Laboratory data

Researchers measured Pd0.6Ag0.4 and found that its resistivity is 40 μΩ cm.